[experimental] Mg2GeO4 (Fd-3m, spinel, adiabatic, 298 K): bulk modulus = 179 GPa
[experimental] UAs (6-coordinated): bulk modulus = 100.7 GPa
[experimental] InAs (F-43m, zincblende): bulk modulus = 60 GPa
[experimental] Cd(N3)2: bulk modulus = 29 GPa
[experimental] Pd (fcc): bulk modulus = 195 GPa
[experimental] FeS2 (pyrite, from single-crystal elastic constants): bulk modulus = 147.9 GPa
[experimental] La (P63/mmc, dhcp): bulk modulus = 24.3 GPa
[experimental] Fe0.943O (cubic, adiabatic, 298 K): bulk modulus = 154.8 GPa
[experimental] Cu (300 K): bulk modulus = 133.2 GPa
[experimental] CdAl2Se4 (tetragonal, chalcopyrite type): bulk modulus = 52.1 GPa
[experimental] KMnF3 (Pm-3m, perovskite, adiabatic, 298 K): bulk modulus = 64.89 GPa
[experimental] YbBa2Cu3O7 (powder, oxygen-deficient O7-δ): bulk modulus = 155 GPa
[experimental] InN (Fm-3m, rocksalt): bulk modulus = 170 GPa
[experimental] ZrSiO4 (zircon): bulk modulus = 227 GPa
[experimental] Pd77.5Cu6Si16.5 (amorphous): bulk modulus = 168 GPa
[experimental] PbF2 (PbCl2 type): bulk modulus = 66 GPa
[experimental] Mg3Al2Si3O12 (Ia-3d, garnet, from high-pressure experiments): bulk modulus = 175 GPa
[experimental] Ca3Al2(SiO4)3 (Ia-3d, grossular garnet, adiabatic, 1000 K): bulk modulus = 157.5 GPa
[experimental] C (diamond, experimental reference value): bulk modulus = 442 GPa
[experimental] Na (0 K): bulk modulus = 7.41 GPa
[experimental] MgSiO3 (powder, perovskite): bulk modulus = 258 GPa
[experimental] LiH (7Li isotope, adiabatic, 298 K): bulk modulus = 31.5 GPa
[experimental] K (from cubic single-crystal elastic constants, 195 K): bulk modulus = 3.5 GPa
[experimental] MnSnO3 (powder, perovskite structure, isothermal, zero-pressure value from 7-20 GPa data, derivative assumed 4): bulk modulus = 196 GPa